[experimental] Co: melting point = 1490 °C
[experimental] Re: melting point = 3100 °C
[experimental] FeTa2O6: melting point = 1500 °C
[experimental] Nb3Ga (approximate, melts with decomposition): melting point = 1900 °C